Reported measurements

Experiments find that SrNbO2N has a band gap of 1.8 eV. Experiments find that In0.71Al0.29N (P63mc, film, 3.8e+18 carriers per cm³, wurtzite, zero-density gap, corrected for Burstein-Moss shift and band-gap renormalization, spectroscopic ellipsometry, 298 K) has a band gap of 1.5 eV.